Measured properties

Task: give the experimental result for Ti0.915Nb0.085O2 (I41/amd, film, anatase, 300 nm polycrystalline sputtered film, through-thickness, sputtered in pure Ar, electrical conductivity 1.6e5 S/m).
Answer: thermal conductivity 4.3 W/(m K)